In the laboratory, Zr (298 K) shows a Young's modulus of 98 GPa.

According to lab measurements, Al6Si2O13 (ceramic, mullite) has a Young's modulus of 225 GPa.